Experiment gives Ca(VO)Si4O10(H2O)4 (Pnma, at 589 nm, cavansite, sample from India, least principal value) a refractive index of 1.54. Experiment gives HgCl (at 589 nm, mean over optical directions) a refractive index of 2.17. Experiment gives ZrO2 (film, oxygen-deficient film) a refractive index of 2.05. Experiments find that Al2Si2O5(OH)4 (at 589 nm, nacrite, middle principal value) has a refractive index of 1.56. Experiment gives CaCO3 (Pnma, at 589 nm, aragonite, E parallel to a axis, middle principal value) a refractive index of 1.681. Experiments find that Li2CO3 (at 589 nm, greatest principal value) has a refractive index of 1.572. Experiments find that CsH2AsO4 (at 632.8 nm, in the basal plane) has a refractive index of 1.567. Experiment gives ZnS (at 10600 nm, FLIR grade) a refractive index of 2.19. Experiments find that ZnGa2O4 (Fd-3m, at 300 nm, spinel) has a refractive index of 2.074. Experiment gives As2S3 (amorphous, infrared-transmitting glass) a refractive index of 2.41. Experiments find that Na2B4O7(H2O)10 (at 589 nm, borax, greatest principal value) has a refractive index of 1.47. Experiment gives Cs3Sb (at 206 nm) a refractive index of 0.378.